By experiment, one obtains for Nd0.5Sr0.5MnO3 (approximate; becomes charge-ordered antiferromagnetic insulator on further cooling) a Curie temperature of 250 K.